Laboratory data

| compound | thermal conductivity [W/(m K)], experimental |
|---|---|
| Y (polycrystal, hexagonal, 298 K) | 15 |
| Pb0.98Na0.02Te(MgTe)0.04 (lattice part, 298 K) | 2.3 |
| Li (150 K) | 95 |
| Al (typical value, 298 K) | 222 |
| Ga2O3 (β, undoped and Mg-doped, floating-zone grown, along [100]) | 13 |
| Bi (lattice part, binary direction, along a, 80 K) | 11 |
| SiC (ceramic, hot-pressed, 0% open porosity, 293 to 1273 K) | 90 |
| C (diamond) | 2090 |
| PbBi2S4 (galenobismutite, lattice part, 710 K) | 0.5 |
| Cu2O (cuprite, 299 K) | 5.6 |
| KAlSi3O8 (orthoclase, 295 K) | 2.3 |
| In0.17Al0.83N (film, 5.1e+18 carriers per cm³, n-type, 300 K) | 4.9 |
| BeO (ceramic, 99.5% BeO) | 200 |
| Zr (98% purity, 4 K) | 12 |
| TiO2 (ceramic, 3-7% porosity, 1273 K) | 3.3 |
| Na0.46Ca0.54Al1.54Si2.46O8 (polycrystal, plagioclase, mineral aggregate, average over orientations, 298 K) | 1.5 |